## Au0.120Ag0.880 (293 to 1073 K)
Experimental results
linear thermal expansion coefficient: 21 10⁻⁶/K

## Ti3SiC2 (312 MAX phase, along c)
Experimental results
linear thermal expansion coefficient: 10 10⁻⁶/K

## Si (Fd-3m, polycrystal, diamond, 293 to 1273 K)
Experimental results
linear thermal expansion coefficient: 3.9 10⁻⁶/K

## Pd (Fm-3m, fcc, 273 to 1273 K)
Experimental results
linear thermal expansion coefficient: 14 10⁻⁶/K

## LaCrO3 (undoped)
Experimental results
linear thermal expansion coefficient: 8.5 10⁻⁶/K

## La1.85Sr0.15CuO4 (along c, 293 K)
Experimental results
linear thermal expansion coefficient: 13 10⁻⁶/K

## CuGaSe2 (along a, 300 to 670 K)
Experimental results
linear thermal expansion coefficient: 13 10⁻⁶/K

## Al2SiO5 (sillimanite, along c, 298 to 1173 K)
Experimental results
linear thermal expansion coefficient: 4.8 10⁻⁶/K

## Si3N4 (ceramic, pressureless sintered, density 3.0 g/cm3, 298 to 1273 K)
Experimental results
linear thermal expansion coefficient: 3.4 10⁻⁶/K

## PbS (200 K)
Experimental results
linear thermal expansion coefficient: 20 10⁻⁶/K

## Mg2Al4Si5O18 (ceramic, α-cordierite, sintered combustion-derived powder, up to 97% dense, 293 to 823 K)
Experimental results
linear thermal expansion coefficient: 1.5 10⁻⁶/K

## Co (P63/mmc, hcp, mean over crystal directions, 298 K)
Experimental results
linear thermal expansion coefficient: 14 10⁻⁶/K